Reported measurements

formula	Poisson's ratio (experimental)
HfN (cubic)	0.25
Si ((100) face, in-plane ratio, from elastic compliances, along [100])	0.28
Hf (Voigt-Reuss-Hill average from elastic constants)	0.28
Fe3O4	0.27
Al2O3 (ceramic, cutting tool ceramic)	0.24
Th	0.28
KCl (sylvite, isotropic polycrystal average)	0.27
Tb (hcp)	0.26
GaAs (along [001])	0.31
Al2O3 (ceramic, sintered)	0.23
Cr2GeC (polycrystal)	0.29
Mo	0.28
Se (from measured elastic constants)	0.27
Al2O3 (ceramic, 99.5 wt% commercial sintered alumina, specific density 3.89)	0.22
V	0.37
Ru	0.25
CaCO3 (R-3c, calcite, Hill average from measured single-crystal stiffnesses, 298 K)	0.32
Eu (Im-3m, bcc)	0.17
Al2O3 (-S13/S33, stress along c, along c, 298 K)	0.17
RbI (Fm-3m, polycrystal, NaCl structure, Voigt-Reuss-Hill average of single-crystal constants, 298 K)	0.3
BAs (cubic)	0.22
Si3N4 (crystalline form, bulk value)	0.28
Al2O3 (commercial alumina fibre, typical value)	0.26
Be (provisional value, conflicting data)	0.025